Fe0.999998Pb0.000002 (for Fe, 1023 to 1163 K) by measurement -> activation energy of diffusion 70.43 kcal/mol
Na (polycrystal, for Cd, 273 to 363 K) by measurement -> activation energy of diffusion 9.76 kcal/mol
Fe (Im-3m, bcc, for N) by measurement -> activation energy of diffusion 18 kcal/mol
HfC (for C, 2573 to 3273 K) by measurement -> activation energy of diffusion 101.7 kcal/mol